Q: What bulk modulus has been measured for Co (hexagonal)?
A: 180 GPa.

Q: What bulk modulus has been measured for Sm0.75Y0.25S (Fm-3m, NaCl structure, intermediate-valence phase)?
A: 7.1 GPa.